Reported measurements

## Na4Cu(NH3)4(Cu(S2O3)2)2 (for Cu-N)
Lab-measured results
bond length: 2 Å